Experimental results

NiCl2 (fit above 540 K) | experimental | Curie-Weiss temperature 28 K
FeF3 (P6/mmm, hexagonal tungsten bronze, approximate value) | experimental | Curie-Weiss temperature -600 K
Ni3V2O8 (Cmce, kagomé staircase) | experimental | Curie-Weiss temperature -30 K
TbCoSn (Pnma, TiNiSi type) | experimental | Curie-Weiss temperature 15 K
TbAl3 | experimental | Curie-Weiss temperature -64 K
MnBr2(H2O)4 (along b) | experimental | Curie-Weiss temperature -2.5 K
(Ru0.5Rh0.5)0.99Fe0.01 (P63/mmc, hcp, matrix susceptibility subtracted) | experimental | Curie-Weiss temperature -13 K
Er (in the basal plane) | experimental | Curie-Weiss temperature 32 K